{"formula": "Al2O3 (adiabatic)", "source": "lab-measured", "bulk modulus [GPa]": 251.2}
{"formula": "Co79Al10W11 (Pm-3m, L12, Hill average of measured single-crystal constants, 5 K)", "source": "lab-measured", "bulk modulus [GPa]": 205}
{"formula": "Tm", "source": "lab-measured", "bulk modulus [GPa]": 44.5}
{"formula": "BP", "source": "lab-measured", "bulk modulus [GPa]": 169}
{"formula": "AgCl (derived from single-crystal elastic constants, 160 K)", "source": "lab-measured", "bulk modulus [GPa]": 48.2}
{"formula": "NaCl (isothermal, 100 K)", "source": "lab-measured", "bulk modulus [GPa]": 26.1}
{"formula": "BeO (ceramic, not fully dense, 2.84 g/cm3)", "source": "lab-measured", "bulk modulus [GPa]": 185}
{"formula": "CaSe (isothermal, 298 K)", "source": "lab-measured", "bulk modulus [GPa]": 52}